Laboratory data

composition & method & superconducting temperature [K] \\
\hline
(V0.993Co0.007)3Si (Pm-3n, Cr3Si type) & experiment & 16.4 \\
TlBa2CaCu2O7 (1212, as prepared under oxygen pressure, oxygen nonstoichiometric) & experiment & 50 \\
Mo30Re70 (amorphous) & experiment & 8.39 \\
Mo6Se7Br (R-3, Chevrel) & experiment & 7.1 \\
Bi2Sr2Ca0.8Y0.2Cu2O8.341 (ceramic, tetragonal, onset, sintered in air) & experiment & 90 \\
TlBa2Ca3Cu4O11 & experiment & 110 \\
LaBa2Cu3O7 (approximate; oxygen content 7-delta) & experiment & 98.5 \\
Mo2Tc3 & experiment & 13.5 \\
Ge10Ir4Y5 (tP38 (Co4Sc5Si10 type)) & experiment & 2.62 \\
La3Se4 (D7_3) & experiment & 8.6 \\
Nb (film, 100 nm thick film on sapphire) & experiment & 9.42 \\
NdBaSrCu3O6.9 (tetragonal, oxygen content approximate) & experiment & 58 \\
Nb21Ti61Zr18 & experiment & 6.8 \\
Gd0.2PbMo6S8 & experiment & 14.3 \\
Y0.96Pr0.04Ba2Cu3O7 (Pmmm, polycrystal, resistive onset, oxygen content 7-δ) & experiment & 90.68 \\
KHgC8 (stage 2) & experiment & 1.9 \\
YBa2Cu3O6.5 (underdoped) & experiment & 49 \\
GdMo6Se8 (Chevrel phase) & experiment & 5.6 \\
La1.75Sr0.25CuO4 (polycrystal, approximate) & experiment & 16 \\
LaOs4P12 (filled skutterudite) & experiment & 1.8 \\
Ti0.2911Nb0.6184Mo0.0905 (annealed 1050 C and water quenched) & experiment & 7.16 \\
Na2CsC60 (Fm-3m, fcc, cryolite structure) & experiment & 12 \\
YBa2Cu3O7 (bulk, oxygen content near maximum, not stated exactly) & experiment & 92 \\
YBa2Cu3O6.92 & experiment & 91 \\